InP (acceptor (-/0), substitutional on cation site, for Mn) | lab-measured | defect level above the valence band 0.22 eV
GaN (acceptor, Mn3+/2+ level, lattice relaxation included, for Mn) | lab-measured | defect level above the valence band 1.8 eV
Si (level H81, slow-diffusing, for Hf) | lab-measured | defect level above the valence band 0.15 eV
SiC (3C, acceptor, for Ga) | lab-measured | defect level above the valence band 0.34 eV
SiC (film, 6H, acceptor, lightly doped epilayer (6e15 cm-3 Al), fit with microcanonical distribution including excited states, for Al) | lab-measured | defect level above the valence band 0.2 eV
Si (acceptor, approximate, for B) | lab-measured | defect level above the valence band 0.045 eV
GaAs (acceptor, neutral to singly ionized (0/-), substitutional Ga site, for Fe) | lab-measured | defect level above the valence band 0.52 eV
Si (donor, for iron-boron pair) | lab-measured | defect level above the valence band 0.1 eV
SiC (P63mc, film, 4H, boron-related trap, for B) | lab-measured | defect level above the valence band 0.3 eV
Si (acceptor, for Zn) | lab-measured | defect level above the valence band 0.617 eV
Ge (substitutional acceptor, -/2- transition, activation energy, for Cu) | lab-measured | defect level above the valence band 0.32 eV
Si (acceptor, 0/- transition, thermal activation energy, for CuH complex) | lab-measured | defect level above the valence band 0.54 eV